Laboratory data

CaMoO4 (293 K) by measurement -> elastic constant C33 126 GPa
Ru (hcp) by measurement -> elastic constant C33 624 GPa
Y (hexagonal, 400 K) by measurement -> elastic constant C33 76 GPa
Cd (P63/mmc, hcp, 293 K) by measurement -> elastic constant C33 51 GPa
Tb (P63/mmc, α, hcp, adiabatic, 300 K) by measurement -> elastic constant C33 72 GPa
Ag3AsS3 (R3c, proustite) by measurement -> elastic constant C33 37 GPa
Nd (P63/mmc, α, double close-packed hexagonal, 300 K) by measurement -> elastic constant C33 61 GPa
CsNiF3 by measurement -> elastic constant C33 64 GPa
CdS (P63mc, hexagonal, 298 K) by measurement -> elastic constant C33 94 GPa
AlPO4 (berlinite) by measurement -> elastic constant C33 87 GPa
Be (adiabatic, 298 K) by measurement -> elastic constant C33 336 GPa
In (300 K) by measurement -> elastic constant C33 45 GPa